Experiments find that LaSi2 (I41/amd, tetragonal, ThSi2 type) has a density of 5 g/cm³.
Experiment gives Be3Al2Si6O18 (beryl, from specific gravity) a density of 2.7 g/cm³.
Experiments find that Pd20Sb7 (R-3, rhombohedral) has a density of 11.3 g/cm³.
Experiment gives FeS2 (pyrite, specific gravity) a density of 4.94 g/cm³.
Experiment gives TbMn2O5 (Pbam) a density of 6.52 g/cm³.
Experiment gives Ga3Pb2F3(Te6F2O16) (tetragonal, calculated from X-ray cell) a density of 6.381 g/cm³.
Experiments find that Nb2AsC (211 MAX phase, theoretical density from lattice parameters) has a density of 8.025 g/cm³.
Experiments find that KPO3 has a density of 2.39 g/cm³.
Experiment gives (NH4)2Mn2(SO4)3 (P213, langbeinite type, 298 K) a density of 2.726 g/cm³.
Experiment gives PbBi2S4 (galenobismutite, X-ray density) a density of 7.18 g/cm³.
Experiment gives Cd (given as relative density) a density of 8.65 g/cm³.
Experiment gives CaSiO3 (triclinic) a density of 2.905 g/cm³.
Experiments find that DyBr3 (R-3, FeCl3 type) has a density of 4.78 g/cm³.
Experiment gives MgCr2O4 (picrochromite, cubic) a density of 4.415 g/cm³.
Experiment gives MnO (cubic, 298 K) a density of 5.39 g/cm³.
Experiment gives ZnAl2O4 (gahnite, 298 K) a density of 4.62 g/cm³.